Experimental results

compound, source, unit cell
"Mn (γ, cF4, phase stable above 1095 C)", measured, a = 3.862 Å
GdB12 (cubic), measured, a = 7.524 Å